Experiments find that Tl (P63/mmc, α-Tl (hcp), to γ-Tl (fcc), 298 K) has a transition pressure of 4 GPa.
Experiments find that S (orthorhombic, to monoclinic, 298 K) has a transition pressure of 5.3 GPa.
Experiments find that LiVO3 (third high-pressure chain phase, to phase without chain structure, approximate, sluggish with broad two-phase region) has a transition pressure of 6.5 GPa.
Experiment gives Na2S (Fm-3m, antifluorite, to anticottunite (anti-PbCl2)) a transition pressure of 7 GPa.
Experiment gives MnO (distorted B1, approximate, to unidentified intermediate phase, on compression, 298 K) a transition pressure of 90 GPa.
Experiment gives BaAl2Si2 (Pnma, α (α-BaCu2S2 type), to β form (α-ThCr2Si2 type), irreversible) a transition pressure of 20 GPa.
Experiment gives Ba (Ba-IV, to Ba-V (hcp), 298 K) a transition pressure of 46 GPa.
Experiments find that TmSe0.32Te0.68 (semiconductor-to-metal transition) has a transition pressure of 1.4 GPa.
Experiment gives GaFeO3 (Pna21, orthorhombic Pc21n, to orthorhombic Pbnm, onset on increasing pressure, complete at 45 GPa) a transition pressure of 25 GPa.
Experiments find that PbF2 (Fm-3m, β, fluorite, to α-PbF2 (PbCl2 structure), static compression, 350 K) has a transition pressure of 0.2 GPa.
Experiments find that MgSiO3 (R-3, ilmenite, to orthorhombic perovskite structure, approximate) has a transition pressure of 20 GPa.
Experiment gives RbF (Fm-3m, NaCl type, to CsCl type) a transition pressure of 3 GPa.